Measured properties

Task: give the experimental result for SnO2 (film, 1e+21 carriers per cm³, heavily doped with 1.5 mole % Sb).
Answer: optical gap 4.1 eV

Task: give the experimental result for Ga2O3 (β, E parallel to c, (100) plane, floating-zone grown, along c, 298 K).
Answer: optical gap 4.52 eV

Q: What optical gap has been measured for Si (amorphous, film, approximate; annealed just short of crystallization, or CVD at 550 C or above)?
A: 1.5 eV.

Task: give the experimental result for In2O3 (film, direct allowed, 50 nm thick, annealed at 400 C, Tauc plot).
Answer: optical gap 3.58 eV

Task: give the experimental result for Si (amorphous, film, hydrogenated a-Si:H, E04 gap, PECVD without oxygen in feed, spectroscopic ellipsometry).
Answer: optical gap 1.7 eV

Q: What optical gap has been measured for SnO2 (film, unirradiated film, 17 nm grains, Tauc exponent 1/2, UV-visible absorption)?
A: 3.55 eV.

Q: What optical gap has been measured for Se (amorphous, optical absorption edge)?
A: 1.76 eV.

Q: What optical gap has been measured for TiO2 (I41/amd, powder, anatase, diffuse reflectance)?
A: 3.05 eV.

Task: give the experimental result for PbS (approximate transmission edge).
Answer: optical gap 0.41 eV

Q: What optical gap has been measured for GaAs (amorphous, film, sputtered, substrate at room temperature)?
A: 1.1 eV.

Task: give the experimental result for ZnO (P63mc, film, wurtzite, direct, doped 4.8 at.% Co, sputtered at 275 C, optical absorption).
Answer: optical gap 3.31 eV

Q: What optical gap has been measured for Si (amorphous, film, hydrogenated a-Si:H, glow-discharge deposited at 20 C)?
A: 1.81 eV.